Measured properties

composition, source, second-harmonic coefficient [pm/V]
"CdSe (d31, for mid-IR use)", experimental, 18
"KNbO3 (orthorhombic, d33)", experimental, 23.4
"K3Li2Nb5O15 (at 1064.2 nm, tetragonal, d31)", experimental, 6.18
"NH4H2PO4 (at 1058.2 nm, tetragonal, d14)", experimental, 0.553
"Ag3AsS3 (at 1500 nm, proustite, d15)", experimental, 15.3
RbH2PO4 (d36), experimental, 0.36
"AgGaS2 (I-42d, chalcopyrite, largest phase-matchable coefficient)", experimental, 12
"KNbO3 (at 1064 nm, d15)", experimental, 11.5
Li2SO4(H2O) (d22), experimental, -0.34
"SiO2 (quartz, d14)", experimental, 0.008
"KNbO3 (at 1060 nm, d31)", experimental, -12.9
"LiNbO3 (at 1064 nm, d311)", experimental, 4.6